Values from experiment

formula & method & Vickers hardness [kgf/mm²] \\
\hline
CuFeS2 (I-42d, chalcopyrite, 100 g load, polished with MgO on lead lap) & experiment & 193 \\
Ti (polycrystal, commercially pure, as-cast) & experiment & 234 \\
TiZrHfSc & experiment & 233 \\
U4Sn5 (average microhardness) & experiment & 290 \\
Cr7C3 (complex hexagonal, 50 g load) & experiment & 2100 \\
MnO2 (pyrolusite, average, parallel to fibers) & experiment & 252 \\
Fe0.9194Rh0.0806 (411 K) & experiment & 149 \\
Re (P63/mmc, hcp, annealed) & experiment & 170 \\
B4C & experiment & 3700 \\
SiC (hexagonal, microhardness) & experiment & 3100 \\
V (carbothermal starting metal, 99.766 wt.% pure) & experiment & 110 \\
RuS2 (Pa-3, laurite, average, 25 g load) & experiment & 2870 \\
TaN (Fm-3m, B1 (NaCl)) & experiment & 3200 \\
Pr (dhcp, 10 kg load) & experiment & 37 \\
ZrC & experiment & 2510 \\
Cr23C6 (approximate) & experiment & 1650 \\